[measured] BaMg0.2833Ta0.5667Sn0.15O3 (ceramic, at microwave frequencies): static permittivity = 24
[measured] Pb0.97Nd0.02(Zr0.54Ti0.46)O3 (ceramic, poled, eps33 at constant stress): static permittivity = 1600
[measured] KTiOAsO4 (orthorhombic, unclamped, along axis 3): static permittivity = 18
[measured] GaAs (high resistivity, 20 kHz to 3 MHz, 298 K): static permittivity = 12.5